Values from experiment

Q: What unit cell has been measured for CaB2O4 (II (orthorhombic))?
A: a = 8.369 Å, b = 13.816 Å, c = 5.007 Å.

Q: What unit cell has been measured for Se2Br2 (monoclinic, 253 K)?
A: a = 7.331 Å, b = 14.27 Å, c = 4.986 Å.